Measured properties

Fe2TmH1.3 (cubic) by measurement -> unit cell a = 7.533 Å
LaNi5 (P6/mmm, CaCu5 type) by measurement -> unit cell a = 5.019 Å, c = 3.981 Å
FeSO4(H2O)7 (monoclinic, primitive cell with Z = 4, same a and b) by measurement -> unit cell c = 11.01 Å
CsI by measurement -> unit cell a = 4.56 Å